Energy gap
- YbAgGe: 0 eV
- YGe: 0 eV
- RhGe4: 0 eV
- Cu2ZnGeSe4: 1.63 eV
- Nd4(GeS4)3: 2.62 eV
- SrCdGeSe4: 1.9 eV